Reported measurements

Experiment gives Cu2ZnSnSe4 (tetragonal, calculated from X-ray cell) a density of 5.69 g/cm³.

Experiment gives ZnGa2O4 (Fd-3m, spinel) a density of 6.17 g/cm³.

Experiments find that Ti (polycrystal, commercial purity, annealed sheet, 293 K) has a density of 4.5 g/cm³.

Experiments find that LaCo5 (P6/mmm, CaCu5 type) has a density of 8.05 g/cm³.

Experiments find that LiAlSi2O6 (spodumene, natural gem-quality) has a density of 3.18 g/cm³.

Experiment gives Ca3Fe2Si3O12 (andradite, X-ray density, synthetic end member) a density of 3.859 g/cm³.

Experiments find that ZrSiO4 (I41/amd, zircon, from X-ray cell) has a density of 4.668 g/cm³.

Experiment gives SrPdF4 (I4/mcm, KBrF4 type) a density of 5 g/cm³.

Experiments find that CeVO4 (kusuite, tetragonal) has a density of 4.76 g/cm³.

Experiments find that La (P63/mmc, hexagonal close-packed, 293 K) has a density of 6.17 g/cm³.

Experiments find that Mg6Cr2(CO3)(OH)16(H2O)4 (stichtite, natural sample, South Africa) has a density of 2.22 g/cm³.

Experiments find that S (one of several solid forms) has a density of 2.08 g/cm³.

Experiment gives Mn3Al2(SiO4)3 (spessartine, mineral, from specific gravity) a density of 4.2 g/cm³.

Experiment gives PbS (Fm-3m, galena) a density of 7.4 g/cm³.

Experiment gives MnSeO4 (Cmcm, α, NiSO4 type) a density of 4.311 g/cm³.

Experiments find that Pt (given as specific gravity) has a density of 21.45 g/cm³.

Experiment gives CaAl2Si2O7(OH)2(H2O) (Cmcm, lawsonite, X-ray density from cell) a density of 3.088 g/cm³.

Experiments find that Mg2SiO4 (forsterite, fully dense reference density) has a density of 3.223 g/cm³.

Experiments find that Ba2PCl (R-3m, anti-α-NaFeO2 type) has a density of 4.01 g/cm³.

Experiment gives SmCl3(H2O)6 a density of 2.383 g/cm³.

Experiment gives Al2SiO5 (andalusite, typical average for mineral) a density of 3.15 g/cm³.

Experiment gives Gd3Sc2Ga3O12 (Nd-doped) a density of 6.439 g/cm³.

Experiments find that Na3.98Ca1.02GaSb3 (monoclinic, calculated from lattice parameters, 200 K) has a density of 3.78 g/cm³.

Experiment gives Al2O3 (R-3c, ceramic, corundum, sintered corundum) a density of 3.9 g/cm³.